Values from experiment

compound	size of the valence band offset (measured) [eV]
(Al0.14Ga0.86)2O3 (β, CuI film by iodination of sputtered Cu, with CuI, 298 K)	0.05
GaN (on SiC or Al2O3 substrate, with AlN, GaN's edge is higher)	0.8
Al0.74Ga1.26O3 (film, (100) face, PLD film on (100) β-Ga2O3, with Ga2O3)	0.13
InAs (thin InAs layer on GaAs substrate, possibly partly relaxed strain, with GaAs, InAs's edge is higher)	0.17
CdS (film, chemical bath SnS on chemical bath CdS, with SnS, SnS's edge is higher)	1.6
Si (in HfO2/SiO2/Si stack, with SiO2)	4.8
InN (with GaN)	0.85
InN (P63mc, wurtzite, corrected for strain-induced piezoelectric fields, with GaN, InN's edge is higher)	1.1